Experiments find that SiO2 (seifertite) has a unit cell of a = 4.097 Å, b = 5.046 Å, c = 4.495 Å.
Experiments find that Na7Pr6F31 (R-3, Na7Zr6F31 type, rhombohedral, hexagonal axes, along a) has a unit cell of a = 14.48 Å.
Experiments find that CdPt3O6 (powder, orthorhombic) has a unit cell of a = 10.189 Å, b = 7.215 Å, c = 6.327 Å.
Experiment gives Na2KP3O9 (margarosanite type) a unit cell of a = 6.886 Å, b = 9.494 Å, c = 6.797 Å.
Experiments find that Pd2MnSb (Fm-3m, L2_1) has a unit cell of a = 6.424 Å.
Experiments find that Ce5S4Cl(AsS3)2 has a unit cell of a = 35.571 Å, b = 7.043 Å, c = 7.061 Å.
Experiment gives ZrMo2 (Fd-3m, polycrystal, C15 Laves) a unit cell of a = 7.59 Å.
Experiment gives Mn (beta) a unit cell of a = 6.3 Å.
Experiment gives Dy(OH)2Cl (1s monoclinic) a unit cell of a = 6.15 Å.
Experiment gives Ru (close-packed hexagonal) a unit cell of a = 2.706 Å, c = 4.282 Å.
Experiments find that Nd2BaCu3O7 (orthorhombic Nd213, high-temperature modification, in air, oxygen content approximate, 1273 K) has a unit cell of b = 3.874 Å.
Experiments find that Mo (Im-3m, bcc, standard value) has a unit cell of a = 3.147 Å.
Experiments find that NdCoO3 (Pm-3m, perovskite) has a unit cell of a = 3.777 Å.
Experiment gives WO2 (monoclinic) a unit cell of c = 5.62 Å.
Experiments find that KCl (reference value used as diffraction standard) has a unit cell of a = 6.292 Å.
Experiments find that K2Sn(OH)6 (R-3, Na2Sn(OH)6 type) has a unit cell of a = 6.54 Å.